Experimental results

ZnS (F-43m, sphalerite, 298 K) was studied experimentally, and its formation enthalpy equals -208.2 kJ/mol. As measured, TaN (hexagonal, 298 K) is found to have a formation enthalpy of -243.3 kJ/mol.